{"formula": "Cr (bcc, 293 K)", "source": "measured", "heat capacity [J/(mol K)]": 23.91}